Measured properties

In8Pb1.6Bi4S19 (monoclinic) was studied experimentally, and its unit cell equals a = 29.167 Å, b = 3.872 Å, c = 15.554 Å.
LuRh4B4 (P42/nmc, CeCo4B4 type) was studied experimentally, and its unit cell equals a = 5.294 Å, c = 7.359 Å.
Mn2GeTe4 (orthorhombic) was studied experimentally, and its unit cell equals b = 8.115 Å.
As measured, Zn3As2 (tP40) is found to have a unit cell of a = 8.34 Å.
As measured, Cu2CdSiSe4 (α, orthorhombic) is found to have a unit cell of c = 6.539 Å.
NaSm3SiS7 (hexagonal) was studied experimentally, and its unit cell equals a = 9.983 Å, c = 5.665 Å.
Ti1.25S2 (12-layer hexagonal) was studied experimentally, and its unit cell equals a = 3.43 Å, c = 34.3 Å.
CsH (Fm-3m, B1) was studied experimentally, and its unit cell equals a = 6.389 Å.
As measured, Cu0.955Mn0.045 (powder, α, 303 K) is found to have a unit cell of a = 3.633 Å.
H3BO3 (sassolite, triclinic) was studied experimentally, and its unit cell equals a = 7.04 Å, b = 7.04 Å, c = 6.56 Å.
Fe0.76Yb2.16S4 (Fd-3m, spinel, quenched sample) was studied experimentally, and its unit cell equals a = 10.69 Å.
Ca0.5Sr1.5FeReO6 (monoclinic double perovskite) was studied experimentally, and its unit cell equals a = 5.57 Å, b = 5.53 Å, c = 7.84 Å.